- LiF (Fm-3m): bulk modulus (measured) 65 GPa
- Fe81.6Ga18.4 (polycrystal): bulk modulus (measured) 125 GPa
- I2: bulk modulus (measured) 8.4 GPa
- SiO2 (amorphous, vitreous silica aged at 1400 C, 293 K): bulk modulus (measured) 36 GPa
- RbCl (Fm-3m, NaCl structure): bulk modulus (measured) 15.58 GPa
- Ca5(PO4)3Cl (chlorapatite): bulk modulus (measured) 93 GPa
- Ag0.948Al0.052 (294 K): bulk modulus (measured) 103.8 GPa
- SmS: bulk modulus (measured) 50.33 GPa